[experimental] (NH4)2HPO4 (monoclinic, 293 K): density = 1.6 g/cm³
[experimental] BeO (ceramic, true density): density = 3 g/cm³
[experimental] FeCr2Se4 (monoclinic, NiAs-related): density = 5.7 g/cm³
[experimental] PuFO (fcc): density = 9.8 g/cm³
[experimental] Li2CaAl4(PO4)4(OH)4 (bertossaite, measured specific gravity, natural mineral): density = 3.1 g/cm³
[experimental] KNO3 (orthorhombic, 289 K): density = 2.1 g/cm³
[experimental] Co3N: density = 7.9 g/cm³
[experimental] HgNi (P4/mmm, AuCu (L1_0) type, X-ray density): density = 15 g/cm³
[experimental] SiC (hexagonal, given as specific gravity): density = 3.2 g/cm³
[experimental] C60 (fcc fullerite, theoretical (pore-free) density): density = 1.6 g/cm³
[experimental] FeS2 (Pnnm, marcasite, specific gravity of mineral): density = 4.9 g/cm³
[experimental] LaP (cubic, theoretical density): density = 5.2 g/cm³
[experimental] Fe3(PO4)2(H2O)8 (vivianite, natural mineral): density = 2.7 g/cm³
[experimental] SiO2 (P41212, α-cristobalite, calculated from cell): density = 2.3 g/cm³
[experimental] Ag2Se (P212121, α, orthorhombic): density = 8.2 g/cm³
[experimental] PbTiO3: density = 7.9 g/cm³
[experimental] Ca(IO3)2 (P21/c, lautarite, natural crystal): density = 4.6 g/cm³
[experimental] Fe4(Fe(CN)6)3: density = 1.8 g/cm³
[experimental] PuS: density = 11 g/cm³
[experimental] Cu9S5 (digenite, calculated from X-ray cell): density = 5.7 g/cm³
[experimental] Nd2PbSe4 (α, cubic): density = 7.7 g/cm³
[experimental] Na6Pb3(PS4)4 (β, cubic, calculated from X-ray cell, 173 K): density = 3.6 g/cm³
[experimental] K3Sb: density = 2.4 g/cm³
[experimental] Fe2O3 (Fd-3m, maghemite (defect spinel)): density = 4.9 g/cm³